Laboratory data

| formula | refractive index, experimental |
|---|---|
| Zn5(OH)6(CO3)2 (at 589 nm, hydrozincite, natural mineral, about 1% Mg on Zn site, greatest principal value) | 1.74 |
| KAlSi3O8 (at 589 nm, orthoclase, least principal value, 298 K) | 1.518 |
| Mg3TiB2O8 (Pnma, at 589 nm, warwickite, greatest principal value) | 1.83 |
| Mg9B2O12(H2O)8 (P-1, at 589 nm, wightmanite, middle principal value) | 1.603 |
| SrCO3 (at 589 nm, strontianite, natural, 1.75 wt% BaO, 0.8 wt% CaO, least principal value) | 1.521 |
| Tl3AsS4 (at 1150 nm, light polarisation listed as parallel, [001] acoustic wave) | 2.63 |
| MgAl2O4 (Fd-3m, at 589 nm, spinel, gemstone, sample reading) | 1.72 |
| LiAlSi2O6 (at 589 nm, spodumene, natural gem, least principal value) | 1.65 |
| Na4Zr2(SiO4)3 (at 589 nm, hexagonal, along c) | 1.692 |
| Pb5Cu4Cl10(OH)8(H2O)2 (at 589 nm, pseudoboleite, along c) | 2 |
| Si (Fd-3m, diamond cubic, infrared) | 3.5 |
| Ni (at 488 nm) | 1.67 |
| CaO (Fm-3m, NaCl type, average over various wavelengths) | 1.84 |
| Na2CO3(H2O)10 (at 589 nm, natron, middle principal value) | 1.425 |
| NH4HCO3 (at 589 nm, orthorhombic, middle principal value) | 1.5358 |
| GaP (at 568.7 nm) | 3.411 |
| CeO2 (film, mean over transparent range above 0.4 um) | 2.2 |
| Ba2ZnGe2O7 (at 589 nm, middle principal value) | 1.752 |
| PbF2 (at 10000 nm) | 1.6367 |
| Lu2SiO5 (at 420 nm, at emission peak wavelength) | 1.82 |
| CuAs2O4 (at 589 nm, trippkeite, along c) | 2.12 |
| CaMnFe(PO4)2(OH)(H2O)4 (Pbca, at 589 nm, manganosegelerite, greatest principal value) | 1.691 |
| Li2Si2O5 (at 589 nm, least principal value) | 1.547 |
| Be2SiO4 (at 589 nm, phenazite, along c) | 1.67 |
| SrCl2(H2O)2 (C2/c, at 589 nm, monoclinic, least principal value) | 1.5942 |
| CaMgSi2O6 (at 589 nm, diopside, middle principal value) | 1.6776 |
| CN0.4 (amorphous, film, at 275.5 nm, ion-beam deposited at 200 eV, 298 K) | 2 |
| BiVO4 (at 671 nm, least principal value) | 2.41 |
| CaF2 (at 240 nm) | 1.47 |
| Ta2O5 (film) | 2.15 |
| ZnTe (at 589 nm, cubic) | 3.06 |
| Pt(NH3)6Cl4 (middle principal value) | 1.727 |